Values from experiment

CuI (at 10600 nm, d14) by measurement -> second-harmonic coefficient -5 pm/V
LiB3O5 (orthorhombic, d32) by measurement -> second-harmonic coefficient 0.85 pm/V